Measured properties

Experiment gives KRe6Se5Cl9 (Pn-3) a unit cell of a = 13.034 Å. Experiment gives Zn5Al3(OH)16(SO4)1.5(H2O)9 (glaucocerinite) a unit cell of a = 3.057 Å, c = 32.52 Å. Experiment gives Ca2Ho3(SiO4)2(PO4)O (apatite) a unit cell of a = 9.31 Å, c = 6.8 Å. Experiment gives SrBe13 (Fm-3c, NaZn13 type) a unit cell of a = 10.45 Å. Experiments find that Ga3Te4 has a unit cell of a = 8.278 Å, c = 6.906 Å. Experiment gives (NH4)2Te4O9 a unit cell of a = 7.98 Å, b = 18.45 Å, c = 7.926 Å. Experiments find that Cr3Si has a unit cell of a = 4.56 Å. Experiments find that Pb3O2Br2 has a unit cell of a = 9.81 Å, b = 12.25 Å, c = 5.88 Å. Experiment gives LaB6 (Pm-3m, film, CaB6 type, evaporated onto graphite, 298 K) a unit cell of a = 4.153 Å. Experiments find that FeNb2O6 (columbite) has a unit cell of a = 14.275 Å, b = 5.73 Å, c = 5.05 Å. Experiment gives Co3S4 (Fd-3m, spinel) a unit cell of a = 9.4 Å. Experiments find that AlCu3 (β, cI2) has a unit cell of a = 2.96 Å. Experiments find that FeNaPO4 (maricite type, Pmnb setting) has a unit cell of a = 6.861 Å, b = 8.987 Å, c = 5.045 Å. Experiments find that Cs2S6 (triclinic) has a unit cell of a = 11.53 Å, b = 9.18 Å, c = 4.67 Å. Experiment gives Ca5(AsO4)3Cl (apatite, synthetic) a unit cell of a = 10.076 Å, c = 6.807 Å. Experiments find that YGaO3 (orthorhombic) has a unit cell of a = 5.257 Å, b = 5.536 Å, c = 7.533 Å.